Values from experiment

compound, source, highest zone-centre phonon [THz]
"GaAs (F-43m, zinc blende, LO, 296 K)", measured, 8.55